Some typical values of the bandgap are 1.7 eV for Tl2GeSe3, 0 eV for YNiGe3, 2.42 eV for SrHgGeSe4 and 0 eV for Ge2Zr.